Laboratory data

formula & method & standard entropy [J/(mol K)] \\
\hline
TiO2 (298 K) & experiment & 50 \\
SiO2 (quartz, 298 K) & experiment & 42 \\
CrCl3 (298 K) & experiment & 126 \\
Ti3O5 (alpha) & experiment & 129 \\
Na2Ti3O7 (298 K) & experiment & 234 \\
Gd2O3 (298 K) & experiment & 151 \\
MnCl2(H2O) (298 K) & experiment & 174 \\
NaBH4 (298 K) & experiment & 102 \\